Measured properties

Experiments find that KCl (Fm-3m, NaCl structure, at very low temperature) has an elastic constant C44 of 6.6 GPa.

Experiment gives Cu (300 K) an elastic constant C44 of 75 GPa.

Experiments find that Fe (Im-3m, bcc, 298 K) has an elastic constant C44 of 116.4 GPa.

Experiments find that Ni has an elastic constant C44 of 123 GPa.

Experiments find that MgAl7O11.5 (Fd-3m, spinel, 298 K) has an elastic constant C44 of 157 GPa.

Experiments find that Al2O3 (800 K) has an elastic constant C44 of 133.9 GPa.

Experiment gives Sb (trigonal, 298 K) an elastic constant C44 of 39.6 GPa.

Experiment gives UO2 (Fm-3m, fluorite, 298 K) an elastic constant C44 of 62 GPa.